| Crystal | Bandgap (eV) |
|---|---|
| Li2In2SiSe6 | 2.54 |
| LiI | 6.1 |